NbN (film, on Si substrate) by measurement -> superconducting temperature 8.3 K
La by measurement -> superconducting temperature 4.71 K
Tm1.2Mo6S8 (upper end (onset) of transition range, zero pressure) by measurement -> superconducting temperature 2.11 K
DyBa2Cu3O7 (oxygen content nominal) by measurement -> superconducting temperature 90.7 K